Values from experiment

Q: What Vickers hardness has been measured for Ni2AlHf (Fm-3m, L2_1 Heusler, approximate value, 298 K)?
A: 8 GPa.

Task: give the experimental result for SiO2 (quartz).
Answer: Vickers hardness 11.2 GPa

Q: What Vickers hardness has been measured for Ti4AlN3 (polycrystal, under 1 vol% TiN)?
A: 2.5 GPa.

Task: give the experimental result for As2S3 (amorphous).
Answer: Vickers hardness 1.5 GPa

Task: give the experimental result for Nb4AlC3 (polycrystal, dense bulk, reaction-formed).
Answer: Vickers hardness 3.7 GPa

Q: What Vickers hardness has been measured for Zr?
A: 0.903 GPa.

Task: give the experimental result for TiB2 (298 K).
Answer: Vickers hardness 28.5 GPa

Task: give the experimental result for VC.
Answer: Vickers hardness 28.42 GPa

Task: give the experimental result for TiN (ceramic, 99% dense, grain size ~200 nm).
Answer: Vickers hardness 10 GPa

Q: What Vickers hardness has been measured for TiB2 (P6/mmm, C32)?
A: 33.5 GPa.

Task: give the experimental result for C (amorphous, film, diamond-like carbon, filtered arc, on graphite or Si).
Answer: Vickers hardness 93.2 GPa

Q: What Vickers hardness has been measured for KH2PO4 (tetragonal, second-harmonic (doubler) cut plane, 0.1 N load, indenter diagonal 15 deg from [110], softest direction, 298 K)?
A: 1.42 GPa.

Q: What Vickers hardness has been measured for B?
A: 49 GPa.

Task: give the experimental result for Cr2AlC (polycrystal, dense hot-pressed sample, 298 K).
Answer: Vickers hardness 4.9 GPa

Task: give the experimental result for Bi0.5Sb1.5Te3 (polycrystal, zone melted, parallel to growth direction).
Answer: Vickers hardness 0.26 GPa

Task: give the experimental result for Si3N4 (ceramic, hot pressed).
Answer: Vickers hardness 25 GPa